{"formula": "BaSi2 (Pnma, orthorhombic BaSi2 type)", "source": "experimental", "density [g/cm³]": 3.68}
{"formula": "MoSi2 (I4/mmm, tetragonal C11, directly measured)", "source": "experimental", "density [g/cm³]": 6.3}
{"formula": "P (black, variable, 298 K)", "source": "experimental", "density [g/cm³]": 2.7}
{"formula": "HoB12 (cubic)", "source": "experimental", "density [g/cm³]": 4.67}
{"formula": "MnO(OH) (manganite, given as specific gravity)", "source": "experimental", "density [g/cm³]": 4.3}
{"formula": "(NH4)2PoCl6 (face-centered cubic)", "source": "experimental", "density [g/cm³]": 2.76}
{"formula": "NiP3", "source": "experimental", "density [g/cm³]": 4.16}
{"formula": "Ca2SiO4 (β, 293 K)", "source": "experimental", "density [g/cm³]": 3.28}
{"formula": "TbB6 (Pm-3m, cubic, CsCl type)", "source": "experimental", "density [g/cm³]": 5.39}
{"formula": "Al2O3 (sapphire)", "source": "experimental", "density [g/cm³]": 3.96}
{"formula": "Y (hexagonal, 200 K)", "source": "experimental", "density [g/cm³]": 4.484}
{"formula": "ThO2 (ceramic, sintered, zero porosity)", "source": "experimental", "density [g/cm³]": 9.96}